Measured properties

Experiment gives LiOH(H2O) (298.15 K) a formation enthalpy of -788 kJ/mol. Experiment gives SrHAsO4 (298.15 K) a formation enthalpy of -1440 kJ/mol. Experiments find that CdMg (298 K) has a formation enthalpy of -17 kJ/mol. Experiment gives Fe0.95O (298 K) a formation enthalpy of -264 kJ/mol. Experiment gives Ca3Al2(OH)12 (hydrogarnet, 298 K) a formation enthalpy of -5540 kJ/mol. Experiment gives MoO3 (298 K) a formation enthalpy of -745 kJ/mol. Experiments find that NH4Cl (solid, 298 K) has a formation enthalpy of -316 kJ/mol. Experiment gives S (monoclinic, 298 K) a formation enthalpy of 0.34 kJ/mol.